{"formula": "RbFeF4 (α, for Fe, 90 K)", "source": "lab-measured", "hyperfine field [kOe]": 427}
{"formula": "Fe (at dilute 178Hf impurity nuclei in iron metal, for Hf, 4 K)", "source": "lab-measured", "hyperfine field [kOe]": 633}
{"formula": "Mn0.2Zn0.8Fe2O4 (B site, fitted pattern 3, in 50 kOe applied field, for Fe, 4.2 K)", "source": "lab-measured", "hyperfine field [kOe]": 468}
{"formula": "Fe3O4 (spinel, averaged Fe2+ and Fe3+ on B sites, for Fe, 300 K)", "source": "lab-measured", "hyperfine field [kOe]": 470}
{"formula": "Fe0.52Rh0.48 (Pm-3m, CsCl type, Fe on Rh sites (FeII), for Fe)", "source": "lab-measured", "hyperfine field [kOe]": 384}
{"formula": "MnBi (for Mn, 196 K)", "source": "lab-measured", "hyperfine field [kOe]": 213.3}
{"formula": "Fe (dilute substitutional Te-125 impurity in Fe, diffused Sb-125 source, for Te, 4.2 K)", "source": "lab-measured", "hyperfine field [kOe]": 678}
{"formula": "GdCu2Si2 (for Gd, 4.1 K)", "source": "lab-measured", "hyperfine field [kOe]": 256}